Experimental results

| compound | melting point [°C], measured |
|---|---|
| MnO (Fm-3m, manganosite) | 1850 |
| Sn (tetragonal (white)) | 231.85 |
| Ni2Si (θ (hP6)) | 1306 |
| NaBO2(H2O)4 (incongruent, melts in its water of crystallization) | 54 |